Experimental results

TlCo2S2 (I4/mmm) was studied experimentally, and its unit cell equals a = 3.741 Å, c = 12.956 Å.
As measured, Sr3GaN3 (hexagonal, 235 K) is found to have a unit cell of a = 7.584 Å, c = 5.41 Å.
As measured, NaCa2Fe4Al3Si6O22(OH)2 (ferro-pargasite, 298 K) is found to have a unit cell of a = 9.95 Å, b = 18.14 Å, c = 5.33 Å.
WB (δ, tetragonal) was studied experimentally, and its unit cell equals a = 3.117 Å, c = 16.91 Å.
As measured, Sm3GeO5(OH)3 (monoclinic, unique axis c) is found to have a unit cell of a = 5.526 Å, b = 6.104 Å, c = 10.328 Å.
Ca10.5(PO4)7 (R3c, powder, whitlockite-type) was studied experimentally, and its unit cell equals a = 10.368 Å, c = 37.201 Å.
As measured, SrPd2 (Fd-3m, MgCu2 type) is found to have a unit cell of a = 7.81 Å.
Ba6(Sb12O18)(SbSe3)2(CO3)1.5O1.5 (P63/m, cetineite type) was studied experimentally, and its unit cell equals a = 14.504 Å, c = 5.616 Å.
As measured, Mg2TiO4 (Fd-3m, ceramic, cubic spinel, as sintered) is found to have a unit cell of a = 8.45 Å.
BaMoO4 (I41/a, scheelite) was studied experimentally, and its unit cell equals a = 5.58 Å, c = 12.821 Å.
As measured, Rb2ZnCl4 (average cell, structure modulation neglected, 298 K) is found to have a unit cell of a = 7.282 Å, b = 12.726 Å, c = 9.257 Å.
LuFeMnO4 (R-3m, (1,1)-type) was studied experimentally, and its unit cell equals a = 3.449 Å.
CoAsS (cobaltite) was studied experimentally, and its unit cell equals a = 5.582 Å, b = 5.582 Å, c = 5.582 Å.
As measured, LiTaO3 (R-3c, trigonal) is found to have a unit cell of a = 5.22 Å, c = 13.763 Å.
RbLiSO4 (pseudohexagonal cell, gamma near 90 deg) was studied experimentally, and its unit cell equals a = 5.288 Å, b = 9.105 Å, c = 8.731 Å.
Mn1.08Bi (quenched high-temperature phase, orthorhombic cell) was studied experimentally, and its unit cell equals a = 4.344 Å, b = 7.505 Å, c = 5.959 Å.
FeSi2 (film, β, nanocrystalline sputtered film on Si, annealed) was studied experimentally, and its unit cell equals a = 9.83 Å, b = 7.711 Å, c = 7.805 Å.
As measured, YBa1.5La0.5Ni0.5Cu2.5O7 (powder, orthorhombic, nominal oxygen content, 7±δ) is found to have a unit cell of a = 3.837 Å, b = 3.879 Å, c = 11.642 Å.
As measured, YbSm2S4 (I-43d, Th3P4 type, source notes 1000-1300 C) is found to have a unit cell of a = 8.43 Å.
SmF3 (P63/mcm, LaF3 type) was studied experimentally, and its unit cell equals a = 6.952 Å, c = 7.122 Å.
GdUO4 (Fm-3m, fluorite type) was studied experimentally, and its unit cell equals a = 5.385 Å.
As measured, Zn3As2 (P42/nmc, Zn3P2 type) is found to have a unit cell of a = 8.316 Å, c = 11.76 Å.
As measured, B4C (hexagonal) is found to have a unit cell of a = 5.633 Å, c = 12.164 Å.
As measured, NdOF (Fm-3m, fluorite type) is found to have a unit cell of a = 5.595 Å.